Experimental results

By experiment, one obtains for Ag (approximate value) a Debye temperature of 220 K.
By experiment, one obtains for Cr (Bloch-Grüneisen fit, high-temperature value (theta/3 to theta), resistivity) a Debye temperature of 485 K.
Measurements on SnSe (orthorhombic distorted rock-salt, 300 K) yield a Debye temperature of 188 K.
Measurements on Cu (fit to heat capacity over a wide temperature range, pre-1926 data, calorimetric) yield a Debye temperature of 315 K.
Measurements on Mg2SiO4 (forsterite) yield a Debye temperature of 763 K.
Measurements on NaCl (Fm-3m, NaCl type, approximate, temperature dependent) yield a Debye temperature of 300 K.
Measurements on CdGeAs2 (I-42d, chalcopyrite, extrapolated to 0 K, calorimetric) yield a Debye temperature of 240.9 K.
By experiment, one obtains for Au (calorimetric) a Debye temperature of 185 K.
By experiment, one obtains for Nb3Ge (amorphous, low-temperature limit, calorimetric) a Debye temperature of 222 K.
Measurements on Mo (effective value at T near half the Debye temperature, calorimetric) yield a Debye temperature of 375 K.
By experiment, one obtains for Th (fcc) a Debye temperature of 163.5 K.
By experiment, one obtains for (Mo0.4Ru0.6)80P20 (amorphous, metallic glass, calorimetric) a Debye temperature of 267 K.
By experiment, one obtains for Zn (high-T fit to heat capacity near half the Debye temperature, calorimetric) a Debye temperature of 235 K.
By experiment, one obtains for Cu (low-temperature limit, calorimetric) a Debye temperature of 339 K.
Measurements on AgI yield a Debye temperature of 120 K.
By experiment, one obtains for VO1.995 (from Cp at 50-100 K using Debye function tables, calorimetric, 50 to 100 K) a Debye temperature of 840 K.